Experimental results

As measured, CsCl (elastic) is found to have a Debye temperature of 159 K.
As measured, FeNi3 (approximate value, calorimetric) is found to have a Debye temperature of 400 K.
As measured, NaCl (Fm-3m, halite, from room-temperature mean sound velocity, elastic) is found to have a Debye temperature of 302 K.
As measured, Pa (limit T to 0 K, calorimetric) is found to have a Debye temperature of 185 K.
As measured, ScB2 (calorimetric) is found to have a Debye temperature of 790 K.
Bi2Sr2CuO6 (calorimetric) was studied experimentally, and its Debye temperature equals 195 K.
As measured, NaI (Fm-3m, rocksalt, low-temperature limit, calorimetric) is found to have a Debye temperature of 164 K.
GaAs (referred to 0 K) was studied experimentally, and its Debye temperature equals 344 K.